Laboratory data

composition, source, monoclinic angle β [°]
MnB4 (monoclinic), measured, 123
MoOCl3(POCl3), measured, 100